| formula | bond length [Å], lab-measured |
|---|---|
| Tl2Ba2CaCu2O8 (2212, in-plane, to O1 site, for Cu-O, 90 K) | 1.9249 |
| Al2Si2O5(OH)4 (Cc, nacrite, mean over tetrahedral site T1, for Si-O) | 1.617 |
| Cs3Re3Cl12 (mean, 12-coordinated Cs site I, for Cs-Cl) | 3.67 |
| CuTe (vulcanite, for Cu-Cu) | 2.64 |
| AlAs (zincblende, for Al-As) | 2.43 |
| CdTe (F-43m, zincblende, for Cd-Te) | 2.806 |
| CdCl2 (R-3m, CdCl2 type, for Cd-Cl) | 2.659 |
| Li3N (P63/mmc, β, Li(1) site, three-coordinate, for Li-N) | 2.05 |